{"formula": "C (Fd-3m, diamond, near 0 K, approximate, 0 K)", "source": "measured", "band gap [eV]": 5.48}
{"formula": "Cs2AgBiBr6 (indirect)", "source": "measured", "band gap [eV]": 1.96}
{"formula": "GaAs (cubic, direct, 300 K)", "source": "measured", "band gap [eV]": 1.42}
{"formula": "ZnIn2S4 (91 K)", "source": "measured", "band gap [eV]": 2.99}
{"formula": "GaN (P63mc, wurtzite, 0 K)", "source": "measured", "band gap [eV]": 3.51}
{"formula": "TiO2 (P42/mnm, rutile, direct forbidden)", "source": "measured", "band gap [eV]": 3.03}
{"formula": "Ca2Si (298 K)", "source": "measured", "band gap [eV]": 0.9}
{"formula": "KBr (Fm-3m, film, rocksalt, direct, interband threshold above exciton peak, optical absorption, 80 K)", "source": "measured", "band gap [eV]": 7.8}
{"formula": "SrTiO3 (approximate, rounded value)", "source": "measured", "band gap [eV]": 3.0}
{"formula": "(Cs6I0.6Cl0.4)2Cs5(Ga15Ge9Se48)", "source": "measured", "band gap [eV]": 2.8}
{"formula": "Tl4SnS4", "source": "measured", "band gap [eV]": 1.31}
{"formula": "CaSnO3 (orthorhombic perovskite)", "source": "measured", "band gap [eV]": 4.4}
{"formula": "InAs (direct; n-type, n = 1-4e17 cm-3, optical absorption, 300 K)", "source": "measured", "band gap [eV]": 0.33}
{"formula": "InSb (direct, 110 K)", "source": "measured", "band gap [eV]": 0.22}
{"formula": "InAs (300 K)", "source": "measured", "band gap [eV]": 0.36}
{"formula": "ZnO (direct, approximate value)", "source": "measured", "band gap [eV]": 3.4}
{"formula": "InN (hexagonal, direct)", "source": "measured", "band gap [eV]": 0.64}
{"formula": "CoSb3 (Im-3, skutterudite, Shubnikov-de Haas)", "source": "measured", "band gap [eV]": 0.04}
{"formula": "Si0.15Ge0.85 (diamond, approximate value)", "source": "measured", "band gap [eV]": 0.92}
{"formula": "ZnSe (used with 1.5 K luminescence data)", "source": "measured", "band gap [eV]": 2.82}
{"formula": "GaAs (approximate value, 300 K)", "source": "measured", "band gap [eV]": 1.4}
{"formula": "Ga0.5In0.5P", "source": "measured", "band gap [eV]": 1.95}
{"formula": "Mg3Sb2", "source": "measured", "band gap [eV]": 0.6}
{"formula": "Y2O3 (cubic)", "source": "measured", "band gap [eV]": 6.0}